Measured properties

compound, source, hole mobility [cm²/(V s)]
"SiC (P63mc, 6H, 300 K)", measured, 90
CdTe (cubic), measured, 54
"Ge (intrinsic, unstrained bulk)", measured, 1800
"SiC (6H, 300 K)", measured, 80
"Sn (semiconducting tin, 298 K)", measured, 2400
"Si (1e+17 carriers per cm³, doping 1e17 cm-3, read from mobility-doping curves)", measured, 270
"GeSe4 (amorphous, trap-limited drift mobility, drift)", measured, 0.038
"AlAs0.08Sb0.92 (film, 9.8e+16 carriers per cm³, p-type, Be-doped, MBE, Hall, 77 K)", measured, 380
"C (diamond, 300 K)", measured, 1800
"InAs (cubic, 300 K)", measured, 460
"PbTe (Fm-3m, halite, 298 K)", measured, 750
"PbTe (p-type, approximate, Hall, 300 K)", measured, 350
"C (Fd-3m, diamond, undoped bulk)", measured, 1600
"InP (Zn-implanted p-type layer, annealed 750 C, sheet hole concentration 2.0e14 cm-2, Hall)", measured, 55
"InSb (pure material, approximate guide value, 300 K)", measured, 750
"GaN (film, 2e+16 carriers per cm³, p-type, Mg-doped, electron-beam irradiated, approximate, Hall, 298 K)", measured, 8